Reported measurements

FeTe2 (along c, 800 K) by measurement -> linear thermal expansion coefficient 22 10⁻⁶/K